Measured properties

Task: give the experimental result for InSb (approximate value).
Answer: band gap 0.2 eV

Task: give the experimental result for CuGaSe2 (film, cubic sphalerite, Cu-poor disordered film on glass, optical measurements).
Answer: band gap 1.7 eV

Task: give the experimental result for C (film, AB-stacked bilayer graphene, epitaxial bilayer on SiC(0001), gap opened by interface dipole, n-doped).
Answer: band gap 0.1 eV

Q: What band gap has been measured for GaSb (extrapolated to 0 K from intrinsic conduction, resistivity and Hall coefficient, 0 K)?
A: 0.8 eV.

Task: give the experimental result for LaCuSeO.
Answer: band gap 3.0 eV

Q: What band gap has been measured for GaAs (F-43m, zincblende, 0 K)?
A: 1.4 eV.

Task: give the experimental result for Si (Fd-3m, diamond, 0 K).
Answer: band gap 1.1 eV